Experimental results

According to lab measurements, Ce0.9Ir4Sb10.2Sn1.8 (Im-3, filled skutterudite, for Ce) has an effective paramagnetic moment of 2.55 μB. In the laboratory, UOTe (P4/nmm, for U) shows an effective paramagnetic moment of 2.57 μB. In the laboratory, Y2Fe17 (for Fe) shows an effective paramagnetic moment of 3.96 μB. According to lab measurements, NpN (NaCl type, for Np) has an effective paramagnetic moment of 2.4 μB. According to lab measurements, Ce2(SO4)3(H2O)8 (for Ce, 298 K) has an effective paramagnetic moment of 2.37 μB. In the laboratory, SrFeO2.79 (58% Fe4+, anomalous versus spin-only value, for Fe) shows an effective paramagnetic moment of 4.38 μB. According to lab measurements, Li2MnF6 (for Mn, 300 K) has an effective paramagnetic moment of 3.84 μB. In the laboratory, UCu5 (F-43m, polycrystal, UNi5 type, annealed at 1210 K, fit with constant term, for U) shows an effective paramagnetic moment of 2.28 μB. In the laboratory, Eu2(SO4)3 (temperature-dependent effective moment at T, not Curie-Weiss fit, for Eu, 400 K) shows an effective paramagnetic moment of 3.75 μB. In the laboratory, PrNi2 (cubic Laves, for Pr) shows an effective paramagnetic moment of 3.57 μB. According to lab measurements, Pr0.6Nd0.4Al2 (average over both rare-earth atoms) has an effective paramagnetic moment of 3.47 μB. In the laboratory, SmFe4P12 (filled skutterudite, modified Curie-Weiss fit with constant van Vleck term, for Sm) shows an effective paramagnetic moment of 0.79 μB. According to lab measurements, CuCl2(H2O)2 (for Cu, along b) has an effective paramagnetic moment of 1.76 μB. In the laboratory, Ce (for Ce) shows an effective paramagnetic moment of 2.51 μB. In the laboratory, GdSn3 (Pm-3m, Cu3Au type, for Gd) shows an effective paramagnetic moment of 8 μB. According to lab measurements, NiTe (for Ni, 90 to 600 K) has an effective paramagnetic moment of 0.99 μB. In the laboratory, Fe0.01Cu0.99 (spin-glass alloy, clusters may enhance moment, for Fe) shows an effective paramagnetic moment of 7.5 μB. In the laboratory, NiSO4 (Cmcm, orthorhombic, for Ni) shows an effective paramagnetic moment of 3.82 μB. In the laboratory, IrF6 (approximate value, for Ir, 293.6 K) shows an effective paramagnetic moment of 2.9 μB. In the laboratory, Dy (metal, paramagnetic state, for Dy) shows an effective paramagnetic moment of 10.65 μB. In the laboratory, RuSr2Gd(Cu0.97Co0.03)2O8 (P4/mmm, polycrystal, Ru sublattice including Co contribution, Gd contribution fixed at 7.94 muB, for Ru) shows an effective paramagnetic moment of 3.37 μB. In the laboratory, Fe2GeO4 (for Fe) shows an effective paramagnetic moment of 5.4 μB. According to lab measurements, DyCu4Al (P6/mmm, CaCu5 type, for Dy) has an effective paramagnetic moment of 10.11 μB. In the laboratory, UPt3 (hcp, for U) shows an effective paramagnetic moment of 3 μB. According to lab measurements, Cr2S3 (trigonal, for Cr, 210 to 1100 K) has an effective paramagnetic moment of 4.13 μB. According to lab measurements, MnSe (α, for Mn) has an effective paramagnetic moment of 5.67 μB. In the laboratory, YbRu2Zn20 (Fd-3m, CeCr2Al20 type, approximate, high-temperature, for Yb) shows an effective paramagnetic moment of 4.5 μB. According to lab measurements, NdPt2 (for Nd) has an effective paramagnetic moment of 3.6 μB. In the laboratory, NdNiAl (Fe2P type, for Nd) shows an effective paramagnetic moment of 3.84 μB. In the laboratory, EuMg2 (P63/mmc, C14, for Eu) shows an effective paramagnetic moment of 7.9 μB. In the laboratory, (NH4)2OsCl6 (for Os, 298 K) shows an effective paramagnetic moment of 1.47 μB. In the laboratory, PuCoGa5 (P4/mmm, CeCoIn5 type, approximate, Curie-Weiss normal state, for Pu) shows an effective paramagnetic moment of 0.75 μB.